Measured properties

Experiments find that TiC ((100) face, 1123 K) has a Knoop hardness of 3.7 GPa.